Cs₂ZnSn₃Se₈ is characterized by a band gap of 2.12 eV.

What is the band gap of Cs₂ZnGe₃Te₈? It is around 1.07 eV.